For FeS, the bandgap is approximately 0.1 eV. The bandgap of K2Ag2SnS4 is 2.66 eV.